As measured, Ba4Ti2Na(NaMn)Ti(Si2O7)2(SO4)(PO4)O2(O(OH)) (innelite, calculated from X-ray cell) is found to have a density of 3.96 g/cm³.